Reported measurements

compound, source, cohesive energy [kJ/mol]
B (enthalpy of atomisation), experimental, 560
"Hf (enthalpy of formation of monatomic gas at 298 K, 298 K)", experimental, 620
"V (Im-3m, bcc, enthalpy of formation of monatomic gas)", experimental, 510
"B (standard enthalpy of atomisation, not 0 K energy)", experimental, 560
Tm (atomisation enthalpy), experimental, 232
As (standard enthalpy of atomization), experimental, 287
"C (atomisation enthalpy at 298 K, from the element's standard state, 298 K)", experimental, 717
"W (standard enthalpy of atomisation at 298 K, 298 K)", experimental, 849